Task: give the experimental result for SiO2 (amorphous, for D2, 407 to 417 K).
Answer: activation energy of diffusion 11.6 kcal/mol

Q: What activation energy of diffusion has been measured for NiO (interdiffusion Cr2O3-NiO, impurity-controlled vacancies, migration energy, for Cr, 1603 to 1853 K)?
A: 55 kcal/mol.

Q: What activation energy of diffusion has been measured for Fe0.9891V0.0109 (polycrystal, γ, paramagnetic, for Fe, 1373 to 1573 K)?
A: 66.2 kcal/mol.

Task: give the experimental result for Na (self-diffusion, for Na).
Answer: activation energy of diffusion 10 kcal/mol

Task: give the experimental result for Mo0.8W0.2 (polycrystal, for W, 1673 to 2673 K).
Answer: activation energy of diffusion 74.6 kcal/mol

Q: What activation energy of diffusion has been measured for Na (Im-3m, polycrystal, bcc, for Na, 273 to 371 K)?
A: 10.09 kcal/mol.

Task: give the experimental result for Fe (Im-3m, polycrystal, α, for P, 1133 to 1173 K).
Answer: activation energy of diffusion 55 kcal/mol

Q: What activation energy of diffusion has been measured for Hf (β, for Hf, 2058 to 2433 K)?
A: 43.8 kcal/mol.

Q: What activation energy of diffusion has been measured for U (γ, chemical diffusion, dilute Ba, for Ba, 1123 to 1313 K)?
A: 40.8 kcal/mol.

Q: What activation energy of diffusion has been measured for AuCd (115Cd tracer, for Cd, 603 to 893 K)?
A: 28 kcal/mol.

Task: give the experimental result for Be (for Ag, along c, 929 to 1170 K).
Answer: activation energy of diffusion 39.1 kcal/mol

Task: give the experimental result for W (chemical diffusion, for H, 1103 to 2403 K).
Answer: activation energy of diffusion 9 kcal/mol

Q: What activation energy of diffusion has been measured for Ti (polycrystal, β, higher-energy term of two, for P, 1223 to 1873 K)?
A: 56.5 kcal/mol.

Q: What activation energy of diffusion has been measured for Pr (polycrystal, α, for Zn, 876 to 1039 K)?
A: 24.8 kcal/mol.

Q: What activation energy of diffusion has been measured for Al (polycrystal, for Sm, 723 to 903 K)?
A: 22.88 kcal/mol.

Task: give the experimental result for Fe (Fm-3m, γ, fully dense, for P, 1223 to 1473 K).
Answer: activation energy of diffusion 43.7 kcal/mol

Task: give the experimental result for Al2O3 (for Rn).
Answer: activation energy of diffusion 70 kcal/mol

Q: What activation energy of diffusion has been measured for SiO2 (amorphous, fused silica, Herasil silica glass, homogeneous, for Na, 1473 to 1673 K)?
A: 9.92 kcal/mol.

Q: What activation energy of diffusion has been measured for Ag (for Ni, 1021 to 1224 K)?
A: 54.77 kcal/mol.

Task: give the experimental result for Cu (interdiffusion, dilute Ni limit, for Ni, 1038 to 1339 K).
Answer: activation energy of diffusion 54.5 kcal/mol

Q: What activation energy of diffusion has been measured for Pd0.4Ag0.6 (foil not annealed, for D)?
A: 9.3 kcal/mol.

Task: give the experimental result for Zn0.988Al0.012 (for Zn, in the basal plane).
Answer: activation energy of diffusion 26 kcal/mol

Q: What activation energy of diffusion has been measured for Fe (Im-3m, α, for C, 787 to 1059 K)?
A: 18.1 kcal/mol.

Task: give the experimental result for Nb0.8475Zr0.1525 (for Nb).
Answer: activation energy of diffusion 89 kcal/mol